composition & method & saturation moment per atom [μB] \\
\hline
Fe2TiO4 (spinel) & experiment & 0.0514 \\
YCo5 & experiment & 1.35 \\
GdOs2 (P63/mmc, C14) & experiment & 2.24 \\
Sr2Fe0.9V0.1MoO6 (polycrystal, extrapolated to 1/H = 0; partial B-site antisite disorder, 5 K) & experiment & 0.267 \\